Measured properties

compound, source, Debye temperature [K]
"KBr (from specific heat at T near half the Debye temperature, calorimetric)", experimental, 180
"Nb0.2Re0.2Zr0.2Hf0.2Ti0.2 (Im-3m, bcc)", experimental, 257
"Au51Al34Yb15 (icosahedral quasicrystal (Tsai-type), calorimetric)", experimental, 168
Nb0.25Ta0.75, experimental, 260
KBr (298 K), experimental, 192
Sr (low temperature limit), experimental, 147
Lu, experimental, 165
NaBr (elastic), experimental, 224